Experimental results

Y0.7Ca0.3Ba2Cu2.85Ni0.15O7 (ceramic, nominal composition, oxygen content 7-delta) by measurement -> superconducting temperature 71.3 K
AsPd2 (hexagonal, low-temperature phase) by measurement -> superconducting temperature 0.6 K
TlBa2Ca2Cu3O9 (approximate value) by measurement -> superconducting temperature 120 K
NbN by measurement -> superconducting temperature 15.2 K
BaPb0.8Bi0.2O3 by measurement -> superconducting temperature 11 K
YBa2Cu3O6.72 by measurement -> superconducting temperature 67 K
(Mo0.5Ru0.5)80P20 (amorphous, metallic glass) by measurement -> superconducting temperature 5.4 K
TaB (B_f) by measurement -> superconducting temperature 4 K
HfOs2 (Laves) by measurement -> superconducting temperature 2.7 K
PbMo6S8 (Chevrel phase) by measurement -> superconducting temperature 15.2 K
YBa2Cu2.97Fe0.03O7 (onset; nominal O7) by measurement -> superconducting temperature 82 K
TbMo6Se8 by measurement -> superconducting temperature 5.7 K
V3Ge (Pm-3n, A-15) by measurement -> superconducting temperature 6 K
YbBa2Cu3O7 (nominal O7-δ, oxygen deficiency δ not stated; zero pressure) by measurement -> superconducting temperature 88 K
SN ((SN)x polymer) by measurement -> superconducting temperature 0.26 K
Li0.35HfNCl (β) by measurement -> superconducting temperature 25.5 K
NiBi by measurement -> superconducting temperature 4.3 K
Nb3Ge by measurement -> superconducting temperature 22.8 K
Mo5.25Nb0.75Se8 (hR15 (Mo6PbS8)) by measurement -> superconducting temperature 6.2 K
Na2RbC60 (fcc) by measurement -> superconducting temperature 3.5 K
TaRuSi (TiFeSi type, oI36) by measurement -> superconducting temperature 3.15 K
Pd0.1Zr0.9 (P63/mmc, A3) by measurement -> superconducting temperature 7.5 K
Nb3Ga (Pm-3n, A15, highest reported, composition may deviate from 3:1) by measurement -> superconducting temperature 20.3 K
DyBa2Cu3O7 (ceramic, zero resistance, oxygen content given only as O(9-y)) by measurement -> superconducting temperature 90 K
HgBa2Ca2Cu3O9 (tetragonal, maximum reported Tc) by measurement -> superconducting temperature 134 K
YBa2Cu2.97Mn0.03O6.88 by measurement -> superconducting temperature 86.6 K
Sn0.14NbSe1.71 by measurement -> superconducting temperature 8.6 K
YBa2Cu2.89Al0.11O7 (onset; nominal O7) by measurement -> superconducting temperature 82 K
(V0.93Mo0.07)3Si (Pm-3n, Cr3Si type) by measurement -> superconducting temperature 5.59 K
Nb3Sn (zero magnetic field) by measurement -> superconducting temperature 17.8 K
HgBa2Ca2Cu3O8 (ceramic, Hg-1223, diamagnetic onset, oxygen-annealed with excess oxygen O8+delta, sample about 62% Hg-1223 phase) by measurement -> superconducting temperature 133 K
Ir2Sr (Fd-3m, C15) by measurement -> superconducting temperature 5.7 K